Measurements on Al (polycrystal, for Pr, 793 to 903 K) yield an activation energy of diffusion of 23.87 kcal/mol.